## KH2PO4 (KDP, along c)
Measured results
refractive index: 1.47

## Ba(ClO4)2(H2O)3 (at 589 nm, along c)
Measured results
refractive index: 1.5323

## NiGaF5(H2O)7 (at 589 nm)
Measured results
refractive index: 1.45

## Na2Si2O5 (at 589 nm, α, high-temperature orthorhombic, greatest principal value)
Measured results
refractive index: 1.508

## SiO2 (at 396.848 nm, α-quartz, in the basal plane, 291 K)
Measured results
refractive index: 1.5581

## Tl (at 488 nm)
Measured results
refractive index: 1.08

## ZnS (at 10000 nm, Irtran 2 material)
Measured results
refractive index: 2.1986

## ZrO2 (film, at 550 nm, reactive low voltage ion plated, arc current 40 A, O2 pressure 20e-4 mbar)
Measured results
refractive index: 2.187

## Pb2Ca6(SO4)2(OH)2(H2O)4Mn(Si3O9)2 (C2/m, at 589 nm, roeblingite, least principal value)
Measured results
refractive index: 1.654

## TiSi2 (at 1549.8 nm, C54, along a)
Measured results
refractive index: 2.061

## Si (infrared, near transmission peak)
Measured results
refractive index: 3.4

## NaH2AsO4(H2O)2 (at 589 nm, least principal value, 298 K)
Measured results
refractive index: 1.4794

## BaF2 (at 589 nm, frankdicksonite)
Measured results
refractive index: 1.475

## KAuCl4(H2O)2 (at 589 nm, middle principal value)
Measured results
refractive index: 1.56

## SiO2 (amorphous, at 435.8 nm, synthetic fused silica)
Measured results
refractive index: 1.4667

## Li2SO4 (at 589 nm, middle principal value)
Measured results
refractive index: 1.465

## Ba2TiO4 (at 589 nm, least principal value)
Measured results
refractive index: 1.891

## Pb(PO3)2 (amorphous, at 546.06 nm, melt-quenched glass)
Measured results
refractive index: 1.772

## Ca2B6O11(H2O)5 (at 589 nm, colemanite, single value listed)
Measured results
refractive index: 1.59

## SiO2 (amorphous, at 4592 nm)
Measured results
refractive index: 1.365

## FeSO4(H2O)5 (at 589 nm, greatest principal value)
Measured results
refractive index: 1.542

## NaCa2Si5Al5O20(H2O)6 (at 589 nm, greatest principal value)
Measured results
refractive index: 1.545

## Ba(OH)2(H2O)8 (at 589 nm, monoclinic, least principal value, 298 K)
Measured results
refractive index: 1.471

## MgSiO3 (at 589 nm, enstatite, trace Fe, middle principal value)
Measured results
refractive index: 1.669